Values from experiment

compound, source, unit cell
"CuHgSBr (orthorhombic, 295 K)", measured, "a = 10.037 Å, b = 18.336 Å, c = 4.124 Å"
Cu2CdSiTe4 (tetragonal), measured, a = 6.073 Å